Experimental results

Q: What standard entropy has been measured for SrMoO4 (298 K)?
A: 30.8 cal/(mol K).